As measured, SiO2 (quartz, specific gravity of natural mineral) is found to have a density of 2.65 g/cm³.

Nb2N (hexagonal) was studied experimentally, and its density equals 8.33 g/cm³.

Fe5Zn21 (γ) was studied experimentally, and its density equals 7.5 g/cm³.

As measured, CsI (cubic, Tl-doped) is found to have a density of 4.52 g/cm³.

C (amorphous, film, diamond-like carbon, 40-50% sp3) was studied experimentally, and its density equals 2.9 g/cm³.

SiO2 (quartz (amethyst), specific gravity) was studied experimentally, and its density equals 2.65 g/cm³.

As measured, NiSO4(H2O)6 (retgersite (tetragonal, α)) is found to have a density of 2.07 g/cm³.

Ca11O2(SiO4)4S (jasmundite, natural mineral, minor Al, Fe, Mg) was studied experimentally, and its density equals 3.03 g/cm³.